$E_g$(Mn0.5Cd0.5S) = 2.24 eV.

For cadmium(II) fluoride, $E_g$ = 8.0 eV.